KSmGeSe₄'s forbidden gap is 2.2 eV. BaHgGeSe₄ (E_g = 2.49 eV) is a semiconductor.